Eg(RbGaGeS₄) = 3.26 eV.

For sulphur (S), Eg = 2.6 eV.